CdAs₂ has a band gap of around 1.0 eV.

UAsTe is a metal, with no band gap.